In the laboratory, Fe2C (η, orthorhombic) shows a unit cell of a = 4.7 Å, b = 4.32 Å, c = 2.83 Å.
In the laboratory, ZrRuSi (P-62m, Fe2P type, 298 K) shows a unit cell of a = 6.684 Å, c = 3.672 Å.
In the laboratory, NbCoV (P63/mmc, MgZn2 type) shows a unit cell of a = 4.928 Å, c = 8.08 Å.
According to lab measurements, LaNi3Mn2 (P6/mmm, powder, CaCu5 type, nominal composition) has a unit cell of a = 5.174 Å, c = 4.145 Å.
According to lab measurements, Ca2Bi (I4/mmm) has a unit cell of a = 4.72 Å, c = 16.54 Å.
According to lab measurements, Na2CO3 (γ, incommensurately modulated, basic cell, 295 K) has a unit cell of a = 8.92 Å, b = 5.245 Å, c = 6.055 Å.
In the laboratory, Pu (δ', tetragonal) shows a unit cell of a = 3.34 Å, c = 4.44 Å.
In the laboratory, CdS (hexagonal) shows a unit cell of a = 4.137 Å.
In the laboratory, CuKPO4 shows a unit cell of a = 8.278 Å.
According to lab measurements, NiSi (orthorhombic) has a unit cell of a = 5.18 Å, b = 3.34 Å, c = 5.62 Å.
In the laboratory, K2Ta(O2)F5(H2O) (monoclinic) shows a unit cell of a = 8.846 Å, b = 8.938 Å, c = 9.217 Å.
According to lab measurements, Eu2PdSi3 (powder, AlB2-like subcell; true a is doubled) has a unit cell of a = 4.16 Å.
In the laboratory, Be (hexagonal) shows a unit cell of a = 2.27 Å, c = 3.59 Å.
In the laboratory, BaSi2 (orthorhombic BaSi2 type) shows a unit cell of b = 6.72 Å.
According to lab measurements, WC0.52 (W2C, hcp) has a unit cell of a = 2.992 Å, c = 4.722 Å.
In the laboratory, TlTmSe2 (R-3m, α-NaFeO2 type) shows a unit cell of a = 4.15 Å, c = 23.19 Å.
According to lab measurements, YBa1.8Gd0.2Cu3O7 (nominal composition) has a unit cell of a = 3.828 Å, b = 3.889 Å, c = 11.667 Å.
According to lab measurements, PrCrO3 (GdFeO3 type) has a unit cell of a = 5.444 Å, b = 5.484 Å, c = 7.71 Å.
According to lab measurements, BeF2 (trigonal, α-quartz type) has a unit cell of a = 4.739 Å, c = 5.179 Å.
According to lab measurements, FeB (B27, low-temperature form) has a unit cell of a = 5.506 Å, b = 4.061 Å, c = 2.952 Å.
In the laboratory, NaTaO3 (Pm-3m, perovskite) shows a unit cell of a = 3.88 Å.
According to lab measurements, Fe2Gd2C (orthorhombic) has a unit cell of a = 3.678 Å, b = 2.995 Å, c = 14.5 Å.
According to lab measurements, HgO (orthorhombic) has a unit cell of a = 6.612 Å, b = 5.52 Å, c = 3.521 Å.
According to lab measurements, DyCr3S6 (orthorhombic) has a unit cell of a = 12.78 Å.
According to lab measurements, AgInSe2 (I-42d, chalcopyrite) has a unit cell of c = 11.717 Å.
In the laboratory, Sc (α, hP2, 298 K) shows a unit cell of a = 3.309 Å, c = 5.268 Å.
In the laboratory, CuTi2S4 (Fd-3m, spinel) shows a unit cell of a = 9.99 Å.
In the laboratory, Ba(Fe0.5Re0.5)O3 ((NH4)3FeF6 type ordered perovskite) shows a unit cell of a = 8.05 Å.
In the laboratory, Ti3N1.3 (R-3m, powder, η) shows a unit cell of a = 2.981 Å, c = 21.664 Å.
According to lab measurements, NbO2 (P42/mnm, rutile, high-temperature form) has a unit cell of a = 4.846 Å, c = 3.031 Å.
According to lab measurements, LiBiS2 (LiFeO2 type (NaCl superstructure or random)) has a unit cell of a = 5.603 Å.
In the laboratory, Y0.05Mo0.05Er0.05Bi0.85O1.575 (Fm-3m, ceramic, δ (face-centred cubic), 298 K) shows a unit cell of a = 5.561 Å.